Task: give the experimental result for Zr (P63/mmc, hcp (hP2-Mg type), to hP3, AlB2 type, 298 K).
Answer: transition pressure 2.2 GPa